compound, source, melting point [°C]
Cu2O (cP6), measured, 1240
ReO2F3, measured, 90
CoSb, measured, 1240
KSm2Cl5 (incongruent), measured, 620
KNbOCl4, measured, 428
"Ce3Al (β, congruent)", measured, 655
"UPb3 (Pm-3m, AuCu3 type)", measured, 1220
"Nb (bcc, approximate)", measured, 2480
CuBr, measured, 491
Ag1.68Sn1.25Se3.8 (monoclinic), measured, 506
"Br2O (solid, melts with decomposition)", measured, -18
LiNbO3 (approximate), measured, 1260
"HgSe (α, zincblende, congruent)", measured, 799
ReOCl4 (another report gives about 4 C lower), measured, 34
"Na2SO4(H2O)10 (incongruent, to anhydrous Na2SO4 and solution)", measured, 32
HfN (cubic), measured, 3310